| Material | $E_g$ (eV) |
|---|---|
| CdTl2SnSe4 | 1.39 |
| zinc selenogallate | 2.2 |